Laboratory data

| composition | work function [eV], experimental |
|---|---|
| Pt (film, thick polycrystalline overlayer on TiO2(110), 300 K) | 5.6 |
| (ZrO2)0.9(CaO)0.1 | 3.1 |
| Ni (polycrystal, preferred literature value) | 4.8 |
| Zn (film, freshly evaporated film, 298 K) | 4.2 |
| Pb (thermal work function) | 3.83 |
| Pr | 2.8 |
| Ta | 4.12 |
| Cs (Im-3m, film, (110) face, bcc, deposited on W(110), face not verified) | 2.06 |
| W ((111) face, Richardson plot slope) | 4.38 |
| U (α) | 3.47 |
| Cr3B4 (298 K) | 3.14 |
| Be (hcp) | 4.98 |
| Ca | 2.69 |
| Pt (fcc) | 5.27 |
| Na (very pure sample) | 2.75 |
| W (polycrystal, average over surfaces, approximate) | 4.5 |